Measured properties

[measured] Sn (commercially pure, 298 K): heat capacity = 26.4 J/(mol K)
[measured] Sn (specific heat relative to water = 1, historical 1819 measurement): heat capacity = 25.5 J/(mol K)
[measured] Au (fcc, 298 K): heat capacity = 25 J/(mol K)
[measured] UO3 (298 K): heat capacity = 82 J/(mol K)
[measured] Zn (mean value from 0 C): heat capacity = 25.7 J/(mol K)
[measured] La (273 to 373 K): heat capacity = 26 J/(mol K)
[measured] Mg: heat capacity = 25.44 J/(mol K)
[measured] Ga (298 K): heat capacity = 25.7 J/(mol K)
[measured] EuCl3: heat capacity = 96.7 J/(mol K)
[measured] Na3UO4 (298.15 K): heat capacity = 173 J/(mol K)
[measured] Sn (293 K): heat capacity = 26 J/(mol K)
[measured] PuTe (298 K): heat capacity = 73.1 J/(mol K)